Laboratory data

InSb (direct gap at zone centre) | lab-measured | pressure slope of the gap 150 meV/GPa
GaAs (direct gap) | lab-measured | pressure slope of the gap 100 meV/GPa
TlSe (TlSe type, indirect gap) | lab-measured | pressure slope of the gap -185 meV/GPa
As2Se3 (amorphous, shift of optical absorption edge, optical absorption, 274 K) | lab-measured | pressure slope of the gap -80 meV/GPa
GaAs (direct gap, linear coefficient, optical absorption, 300 K) | lab-measured | pressure slope of the gap 108 meV/GPa
As2Se3 (amorphous, shift of optical absorption edge, optical absorption, 80 K) | lab-measured | pressure slope of the gap -110 meV/GPa
InSb (direct) | lab-measured | pressure slope of the gap 155 meV/GPa
ZnSe (linear coefficient) | lab-measured | pressure slope of the gap 75 meV/GPa
GaP (indirect) | lab-measured | pressure slope of the gap -14 meV/GPa
GaAs (direct) | lab-measured | pressure slope of the gap 113 meV/GPa
InN (film, low temperature, photoluminescence) | lab-measured | pressure slope of the gap 27 meV/GPa
InSb (direct, conduction minimum at Gamma) | lab-measured | pressure slope of the gap 142 meV/GPa
GaN (near-gap exciton shift, hydrostatic, hydrostatic pressure experiments) | lab-measured | pressure slope of the gap 39 meV/GPa
Ge (optical gap, hydrostatic, 298 K) | lab-measured | pressure slope of the gap 50 meV/GPa
InSb (300 K) | lab-measured | pressure slope of the gap 160 meV/GPa
MoS2 (monolayer, CVD-grown, on substrate, direct, photoluminescence, 298 K) | lab-measured | pressure slope of the gap 30 meV/GPa